| Material | Band gap (eV) |
|---|---|
| Rb₃Sb | 1.0 |
| U₃Ni₃Sb₄ | 0.27 |
| Ge₂Sb₂Te₅ | 0.5 |
| BaPt₂Sb₂ | 0 |